Measured properties

[experimental] UInNi4 (F-43m, UNi5 type): Vickers hardness = 708 kgf/mm²
[experimental] MgO (673 K): Vickers hardness = 320 kgf/mm²
[experimental] Pt0.778Cu0.222 (quenched, disordered solid solution): Vickers hardness = 150 kgf/mm²
[experimental] PbS0.7Te0.3 (approximate maximum of solid solution series): Vickers hardness = 150 kgf/mm²
[experimental] B4C (film, rf-sputtered hard coating): Vickers hardness = 4800 kgf/mm²
[experimental] W0.33NbMoTa (polycrystal, bcc, as laser-clad deposit, some gas porosity): Vickers hardness = 485.3 kgf/mm²
[experimental] CaAl12O19 (hexagonal): Vickers hardness = 2200 kgf/mm²
[experimental] Mo0.9929Pt0.0071 (300 K): Vickers hardness = 254 kgf/mm²
[experimental] Mg (polycrystal, extruded, melt deposited, >99.9% purity, 0.05% porosity): Vickers hardness = 43 kgf/mm²
[experimental] LiF (load 0.02 N, 10 s): Vickers hardness = 122.7 kgf/mm²
[experimental] VC: Vickers hardness = 2500 kgf/mm²
[experimental] VN (Fm-3m, rock salt): Vickers hardness = 1520 kgf/mm²
[experimental] WC ((0001) face, hexagonal): Vickers hardness = 2100 kgf/mm²
[experimental] Co0.933Zr0.067 (amorphous, film, sputtered, 10 wt% Zr): Vickers hardness = 650 kgf/mm²
[experimental] B: Vickers hardness = 5000 kgf/mm²
[experimental] Fe72Cr8P13C7 (amorphous, 298 K): Vickers hardness = 850 kgf/mm²
[experimental] TiN (film, typical PVD coating): Vickers hardness = 2300 kgf/mm²
[experimental] NiAl (film, mechanofused powder, vacuum plasma sprayed deposit, annealed 12 h at 1100 C, near-stoichiometric): Vickers hardness = 329 kgf/mm²
[experimental] Mo0.9477Os0.0523 (77 K): Vickers hardness = 452 kgf/mm²
[experimental] Fe3O4 (Fd-3m, magnetite, 100 g load, polished with gamma-alumina on lead lap): Vickers hardness = 560 kgf/mm²
[experimental] Pd (face-centered cubic, annealed): Vickers hardness = 50 kgf/mm²
[experimental] Pt0.678Rh0.322 (polycrystal, nominal 20 wt% Rh, 298 K): Vickers hardness = 115 kgf/mm²
[experimental] Si3N4: Vickers hardness = 1700 kgf/mm²
[experimental] TaC (cubic, load 50-1000 g): Vickers hardness = 2000 kgf/mm²
[experimental] NiTe2 (melonite, 30 g load, mean, natural coarse crystals): Vickers hardness = 49.3 kgf/mm²
[experimental] Al2O3 (corundum): Vickers hardness = 2060 kgf/mm²
[experimental] ZrC (fcc): Vickers hardness = 2840 kgf/mm²
[experimental] Nb0.6Ta0.4 (polycrystal, HV 10, sintered, rolled to 2.6 mm, annealed 1160 °C 30 min): Vickers hardness = 131 kgf/mm²
[experimental] ZrB12 (cubic): Vickers hardness = 2500 kgf/mm²
[experimental] Si3N4 (ceramic, engine ceramic): Vickers hardness = 1500 kgf/mm²
[experimental] Sn (film, matt electroplated coating): Vickers hardness = 8 kgf/mm²
[experimental] Rh: Vickers hardness = 130 kgf/mm²